| compound | heat capacity [J/(mol K)], measured |
|---|---|
| CuSiO3(H2O) (dioptase, 292 to 323 K) | 120 |
| NiO (298 K) | 44.3 |
| B (β, 298 K) | 11.09 |
| CaHPO4 (298 K) | 110 |
| CsI (293 K) | 52.18 |
| Fe3O4 (magnetite, mean over range, 291 to 318 K) | 151 |
| Hf (298.15 K) | 25.73 |
| Fe (273 K) | 24.42 |
| Cu (mean over range, 273 to 373 K) | 24.7 |
| Si3N4 (P31c, α) | 98 |
| P2O5 (298 K) | 101.04 |
| As (mean over range, 273 to 373 K) | 26.1 |